## GeSe2 (amorphous, film, PECVD, as-deposited, contains hydrogen, Tauc plot)
Lab-measured results
optical gap: 2.27 eV

## Pb0.95Sn0.05Se0.80Te0.20 (film, FTIR absorption edge, 77 K)
Lab-measured results
optical gap: 0.12 eV

## In2O3 (film, direct, Zn-doped, 3 at.% Zn/In in solution, Tauc plot)
Lab-measured results
optical gap: 3.49 eV

## TiO2 (film, rutile, indirect, from α^1/2 vs E extrapolation, nanocrystalline 195 nm film, optical transmission)
Lab-measured results
optical gap: 2.95 eV